compound, source, reflectance [%]
"InP (F-43m, at 206.6 nm, zincblende, calculated from measured n and k)", measured, 46.1
"Cr2O3 (at 546 nm, eskolaite, in the basal plane)", measured, 20.6
"CuAl2 (I4/mcm, at 700 nm, khatyrkite, R2 of polarised pair R1-R2, natural crystal with minor Zn)", measured, 79.5
Rh (at 193 nm), measured, 50
"Pb5Sb4S11 (at 600 nm, boulangerite, mean over grains, unpolarised light, natural mineral)", measured, 38.3
"Ag (at 385 nm, polished surface)", measured, 81
"TlBr (at 83000 nm, residual-ray band)", measured, 8.2
"Ag2Te (at 540 nm, hessite, Rg, higher principal reflectance)", measured, 40.7
"CaCO3 (at 22000 nm, aragonite, along b)", measured, 1.45
"Ag2S (at 546 nm, acanthite, in air, mean of R1 and R2)", measured, 31
"Cu (film, at 220 nm, freshly evaporated opaque film)", measured, 40.4
Al (at 850 nm), measured, 86
"Pt (at 600 nm, polished massive metal)", measured, 64
"Cu5FeS4 (bornite, white light (3050 K source), relative to pyrite 54.5%, 298 K)", measured, 21.9
"Si (7.5e+19 carriers per cm³, at 2000 nm, n-type, heavily P-doped, polished, in vacuum, 298 K)", measured, 28.4
"Al6Si2O13 (at 589 nm, mullite)", measured, 5.95
"AgSbS2 (Cc, at 580 nm, miargyrite, R1, lower of two polarisations)", measured, 26.3
"Cu12Sb4S13 (I-43m, at 400 nm, tetrahedrite, natural mineral, polished section)", measured, 30.3
"Ag3AuSe2 (at 480 nm, fischesserite, Rmax, average of two)", measured, 29.9
"CuTe (Pmmn, at 700 nm, vulcanite, R1, lower-reflectance polarisation)", measured, 15
"Bi2S3 (at 546 nm, bismuthinite, approximate, in air, maximum over crystal orientations)", measured, 45
"NiSb (P63/mmc, at 546 nm, breithauptite, R'e, apparent extraordinary ray, along c)", measured, 36.9
"As4S5 (at 400 nm, uzonite, R1, polished section)", measured, 20.1
"SbAs (R-3m, at 640 nm, stibarsen, R1 of bireflectance pair, polished section)", measured, 60.1